Measured properties

SiO2 (amorphous, fused silica) by measurement -> transverse speed of sound 3770 m/s
Ge (faster shear mode, along [110]) by measurement -> transverse speed of sound 3500 m/s
SiO2 (amorphous, fused quartz, hypersonic, 12.2 GHz) by measurement -> transverse speed of sound 3740 m/s
Al55Li35.8Cu9.2 (icosahedral quasicrystal) by measurement -> transverse speed of sound 3700 m/s
NaCN (Fm-3m, cubic, NaCl type (NaCN I), fast transverse mode, along [110], 413 K) by measurement -> transverse speed of sound 2033 m/s
Ir by measurement -> transverse speed of sound 3050 m/s
Ni (298 K) by measurement -> transverse speed of sound 3000 m/s
Zn4Si2O7(OH)2(H2O) (hemimorphite, single observed shear mode, near a-c plane; along = direction cosines, along [-0.767,0.015,-0.641], 298 K) by measurement -> transverse speed of sound 2878 m/s
Si (polarised along [1-10], along [110]) by measurement -> transverse speed of sound 4673 m/s
Zn4Si2O7(OH)2(H2O) (hemimorphite, single observed shear mode, near b-c plane; along = direction cosines, along [-0.009,0.862,0.506], 298 K) by measurement -> transverse speed of sound 3053 m/s